{"formula": "KCl (Fm-3m, NaCl structure)", "source": "lab-measured", "band gap [eV]": 8.48}
{"formula": "Se", "source": "lab-measured", "band gap [eV]": 1.79}
{"formula": "KLaZr0.3Ti0.7O4 (layered perovskite)", "source": "lab-measured", "band gap [eV]": 3.91}
{"formula": "NiS2 (Pa-3, vaesite)", "source": "lab-measured", "band gap [eV]": 0.3}